Reported measurements

NbC | lab-measured | microindentation hardness 1960 kgf/mm²
Cu0.71Zn0.29 (film, α (fcc), electrodeposit from 60 C pyrophosphate bath, composition approximate) | lab-measured | microindentation hardness 214 kgf/mm²